Laboratory data

CsH2AsO4 (at 1064.2 nm, in the basal plane, 298 K) | experimental | refractive index 1.5516
Al (at 589 nm, 300 K) | experimental | refractive index 1.15
MgO (at 5350 nm, periclase, 296.45 K) | experimental | refractive index 1.624
Mg5(CO3)4(OH)2(H2O)8 (at 589 nm) | experimental | refractive index 1.521
NH4H2AsO4 (at 550 nm, in the basal plane) | experimental | refractive index 1.58
Fe2(SO4)3(H2O)7 (P21/c, at 589 nm, kornelite, greatest principal value) | experimental | refractive index 1.638
Al2SiO4F1.962(OH)0.038 (at 589 nm, topaz, greatest principal value) | experimental | refractive index 1.6176
KIO4 (at 589 nm, tetragonal, anisotropic crystal) | experimental | refractive index 1.63
Al2(SO4)3(H2O)18 (at 589 nm, alunogen, greatest principal value) | experimental | refractive index 1.485
TiO2 (rutile, average index) | experimental | refractive index 2.71
LiNbO3 (at 1014 nm, in the basal plane) | experimental | refractive index 2.23
BaSO4 (powder, at 589 nm, single value for birefringent pigment powder) | experimental | refractive index 1.64
MnS (Fm-3m, at 600 nm, α) | experimental | refractive index 2.807
As2S3 (amorphous, film, as-evaporated, used for 514 and 633 nm) | experimental | refractive index 2.5
AlO(OH) (at 589 nm, diaspore, birefringent, single value) | experimental | refractive index 1.72
Pb5(VO4)3Cl (at 589 nm, vanadinite, in the basal plane) | experimental | refractive index 2.42